Al70Ni15Rh15 (decagonal quasicrystal, period along tenfold axis, rounded, along c) was studied experimentally, and its unit cell equals c = 4 Å.